Measured properties

formula & method & microindentation hardness [kgf/mm²] \\
\hline
Ti5Ge3 & experiment & 1300 \\
GeSe5 (amorphous) & experiment & 113 \\
NbAl3 & experiment & 375 \\
NbC (50 gf load) & experiment & 2400 \\
VC (cubic (A1)) & experiment & 2950 \\
Al0.424Mg0.576 (polycrystal, γ, 50 g load) & experiment & 230 \\
Ru2B3 & experiment & 1523 \\
KCl & experiment & 13.1 \\
MoSi2 (load 50 g) & experiment & 1200 \\
CuAu (ordered, 20 g load, 30 s dwell, 573 K) & experiment & 171.7 \\
WSi2 (C11b, 100 g load) & experiment & 1090 \\
W5Si3 (tetragonal, T1, 100 g load) & experiment & 770 \\
MoAl5 & experiment & 366 \\
GaAs & experiment & 700 \\
ZrC (cubic) & experiment & 3040 \\
ZrC0.97 (Fm-3m, B1) & experiment & 2600 \\